CdS (greenockite, constant electric field, 298 K) | lab-measured | elastic constant C33 94.8 GPa
(NH4)2BeF4 (220 K) | lab-measured | elastic constant C33 33.53 GPa
Zn4Si2O7(OH)2(H2O) (hemimorphite, 298 K) | lab-measured | elastic constant C33 119.7 GPa
TiO2 (P42/mnm, rutile, 573 K) | lab-measured | elastic constant C33 459.2 GPa
ZnO (zincite) | lab-measured | elastic constant C33 209.5 GPa
GaPO4 (alpha-quartz type, 298 K) | lab-measured | elastic constant C33 102.13 GPa
Si (sample axes, axes 1 and 2 not cube axes) | lab-measured | elastic constant C33 166.1 GPa
TeO2 (tetragonal) | lab-measured | elastic constant C33 106 GPa